Experimental results

| compound | heat capacity [J/(mol K)], measured |
|---|---|
| Be3Al2Si6O18 (beryl) | 450 |
| P (273 K) | 23.4 |
| SmF3 (298 K) | 96.2 |
| NH4SCN (298.15 K) | 125.4 |
| Hf (P63/mmc, hcp, 293 K) | 25.73 |
| LiAlH4 (298 K) | 83.2 |
| Na | 26.9 |
| Pt | 26.47 |
| Pb3O4 (298 K) | 146.86 |
| PuF4 (242Pu isotope, 298.15 K) | 116.19 |
| Sb2O4 (284.9 K) | 113.7 |
| CaSO4 (298.15 K) | 100 |